Measured properties

Ge (linear coefficient) by measurement -> temperature slope of the gap -0.37 meV/K
InSb (300 K) by measurement -> temperature slope of the gap -0.29 meV/K
Si (Fd-3m, diamond, Hall and conductivity) by measurement -> temperature slope of the gap -0.36 meV/K
InSb by measurement -> temperature slope of the gap -0.23 meV/K